Reported measurements

| formula | density [kg/m³], measured |
|---|---|
| MoO3 (294 K) | 4692 |
| ThO2 (Fm-3m, thorianite, fluorite type) | 9860 |
| P4O10 (298 K) | 2300 |
| Zn2Sm8(SiO4)6O2 (P63/m) | 5960 |
| Mg2SiO4 (forsterite) | 3224 |
| W (filament) | 19310 |
| Pb (at STP) | 11300 |
| Bi (150 K) | 9850 |
| Sn (tetragonal, solid at the melting point) | 7166 |
| Ni (>99% pure) | 8900 |
| Mo2B5 (Mo2B5 type) | 7480 |
| HfC (Fm-3m, rock salt) | 12670 |
| Al (>99.5% purity) | 2710 |
| Na (293 K) | 971 |
| Fe3O4 (Fd-3m, magnetite (spinel)) | 5195 |
| MoSi2 (theoretical, fully dense) | 6240 |
| Al (face-centered cubic, 293 K) | 2700 |
| Sb | 6760 |